KPb2Cl5 (P21/c, monoclinic) | experimental | density 4.629 g/cm³
LiPO3 (monoclinic) | experimental | density 2.461 g/cm³
Be4TeO7 (F-43m, powder, cubic) | experimental | density 4.2 g/cm³
Pt (fc cubic, 293 K) | experimental | density 21.5 g/cm³